## AlO(OH) (at 589 nm, I, least principal value)
Measured results
refractive index: 1.7

## BeAl2O4 (chrysoberyl, yellow light, middle principal value)
Measured results
refractive index: 1.7

## NaF (film, at 248 nm)
Measured results
refractive index: 1.4

## Mg6(OH)8Si4O10 (at 589 nm, antigorite, middle principal value)
Measured results
refractive index: 1.6

## CaMgSi2O6 (C2/c, at 589 nm, diopside, least principal value)
Measured results
refractive index: 1.7

## ZnCO3 (R-3c, at 589 nm, smithsonite, greatest principal value)
Measured results
refractive index: 1.8

## Na2SO4(H2O)10 (P21/c, at 589 nm, mirabilite, greatest principal value, 298 K)
Measured results
refractive index: 1.4

## SiO2 (at 633 nm, quartz)
Measured results
refractive index: 1.5